Laboratory data

As measured, U (α, 298 K) is found to have an elastic constant C55 of 73 GPa.
As measured, Mg1.82Fe0.18SiO4 (olivine, 298 K) is found to have an elastic constant C55 of 77 GPa.
As measured, NaAlSi2O6 (jadeite, 298 K) is found to have an elastic constant C55 of 65 GPa.
As measured, Al2SiO5 (andalusite) is found to have an elastic constant C55 of 88 GPa.
As measured, MgSiO3 (perovskite) is found to have an elastic constant C55 of 182 GPa.
As measured, CaCO3 (aragonite, 298 K) is found to have an elastic constant C55 of 26 GPa.
GdAlO3 (orthorhombic perovskite, orthorhombic axes, Pbnm setting) was studied experimentally, and its elastic constant C55 equals 142 GPa.
KB5O8(H2O)4 (orthorhombic, 298 K) was studied experimentally, and its elastic constant C55 equals 4.6 GPa.
(NH4)2BeF4 (230 K) was studied experimentally, and its elastic constant C55 equals 6.3 GPa.
As measured, Mg2SiO4 (forsterite, 1200 K) is found to have an elastic constant C55 of 68 GPa.
Mg1.8Fe0.2SiO4 (olivine, 300 K) was studied experimentally, and its elastic constant C55 equals 78 GPa.
As measured, KAl3Si3O10(OH)2 (muscovite, 298 K) is found to have an elastic constant C55 of 18 GPa.
SrSO4 (celestite, 298 K) was studied experimentally, and its elastic constant C55 equals 28 GPa.
Ga2O3 (β, 298 K) was studied experimentally, and its elastic constant C55 equals 91 GPa.
As measured, BaMgF4 (293 K) is found to have an elastic constant C55 of 55 GPa.